Laboratory data

composition, source, resistivity [μΩ cm]
"Cu (Fm-3m, fcc, 293 K)", experimental, 1.7
Pd (293 K), experimental, 11